Experimental results

formula & method & density [g/cm³] \\
\hline
AgBr (bromyrite) & experiment & 6.5 \\
CaCO3 (R-3c, calcite, from specific gravity) & experiment & 2.7 \\
SiO2 (amorphous, film, photo-CVD film) & experiment & 2.1 \\
Ti60Be35Si5 (amorphous, metallic glass) & experiment & 3.9 \\
HAl(UO2)4(AsO4)4(H2O)40 (arsenuranospathite) & experiment & 2.5 \\
I2 & experiment & 5 \\
ZnWO4 & experiment & 7.9 \\
Br2 (solid) & experiment & 4.1 \\
Cu2O (cuprite, given as specific gravity) & experiment & 6 \\
Bi (hexagonal, 293 K) & experiment & 9.8 \\
Mn3(PO4)2(H2O)4 (P21/c, metaswitzerite, calculated from X-ray cell) & experiment & 3 \\
Al2SiO5 (kyanite, 298 K) & experiment & 3.7 \\